SiC | measured | melting point 2827 °C
Ni (fcc) | measured | melting point 1452 °C
IBr | measured | melting point 36 °C
Tl4PbS3 (incongruent) | measured | melting point 460 °C